Experimental results

formula, source, refractive index
"CsCl (at 300 nm, cubic, 298 K)", lab-measured, 1.712